Experimental results

compound, source, second-harmonic coefficient [pm/V]
"LiInS2 (at 2300 nm, d31)", experimental, 7.2
"LiTaO3 (at 1058.2 nm, d22, relative to KDP d36)", experimental, 1.76
"K2La(NO3)5(H2O)2 (at 1064 nm, orthorhombic, d31)", experimental, -1.13
"K3Li2Nb5O15 (at 1064 nm, tetragonal, class 4mm, d31)", experimental, 6.18
"LiGaO2 (at 1064.2 nm, d31, magnitude; sign opposite to d32; relative to KDP d36)", experimental, 0.066
"PbTiO3 (at 1064 nm, tetragonal 4mm, d31)", experimental, 37.6
"Ba2NaNb5O15 (at 1064 nm, d33, measured relative to quartz d11)", experimental, 16.5
"TeO2 (at 659 nm, tetragonal, d14)", experimental, 4.13